Mg2SiO4 (forsterite, at 1 MHz, 298 K) was studied experimentally, and its static permittivity equals 6.22.
As measured, Ba0.92Ca0.08TiO3 (ceramic, poled, K1 perpendicular to poling axis, in the basal plane, 298 K) is found to have a static permittivity of 1333.
BaTi4O9 (ceramic, at 1 GHz, approximate) was studied experimentally, and its static permittivity equals 38.
As measured, PbMg0.2367Nb0.4733Ti0.29O3 (ceramic, undoped) is found to have a static permittivity of 2159.
As measured, HgSe (at 10 kHz to 1 MHz, 298 K) is found to have a static permittivity of 25.6.
As measured, BaLa4Ti4O15 (ceramic, microwave, sintered at 1600 C) is found to have a static permittivity of 44.4.
As measured, (Pb0.94Sr0.06)(Ti0.47Zr0.53)O3 (ceramic, poled, perpendicular to poling axis, constant stress) is found to have a static permittivity of 1475.
As measured, Ba8Ta6MgO24 (ceramic, at microwave frequency) is found to have a static permittivity of 26.6.
As measured, CaMoO4 (ceramic, microwave frequency) is found to have a static permittivity of 10.8.
As measured, SrF2 (Fm-3m, fluorite, 298 K) is found to have a static permittivity of 6.5.
As measured, Ba2Ti9O20 (ceramic, microwave frequency) is found to have a static permittivity of 39.
PbI2 was studied experimentally, and its static permittivity equals 20.8.
As measured, Ba4(Sm0.16Nd0.84)9.33Ti18O54 (ceramic, microwave frequency) is found to have a static permittivity of 81.7.
BaTiO3 (along a) was studied experimentally, and its static permittivity equals 2300.
Al2O3 (ceramic, alumina, 50 Hz to 1 MHz, 293 to 373 K) was studied experimentally, and its static permittivity equals 8.5.
As measured, Ca4.5Mg0.5Nb4TiO17 (ceramic, at microwave frequency) is found to have a static permittivity of 43.
SiO2 (amorphous, fused, 100 Hz to 10 GHz, 300 K) was studied experimentally, and its static permittivity equals 3.78.
As measured, BN (ceramic, at 300 GHz, partly sample-dependent) is found to have a static permittivity of 4.58.
Mn2O3 (at 60 GHz, 298 K) was studied experimentally, and its static permittivity equals 8.
Pb5Ge3O11 (grown by glass remelting, along c, 298 K) was studied experimentally, and its static permittivity equals 44.
As measured, Mg4Nb2O9 (ceramic, at microwave frequency) is found to have a static permittivity of 11.
As measured, BaTiO3 (at 1 MHz, typical commercial dielectric, 293 K) is found to have a static permittivity of 3000.
As measured, SrTiO3 (film, sputtered) is found to have a static permittivity of 140.
Ba2NaNb5O15 (orthorhombic, Y-cut thickness-shear transducer plate, along b) was studied experimentally, and its static permittivity equals 227.